| compound | size of the valence band offset [meV], measured |
|---|---|
| HgTe (linear temperature fit extrapolated to 0 K, with CdTe, 0 K) | 570 |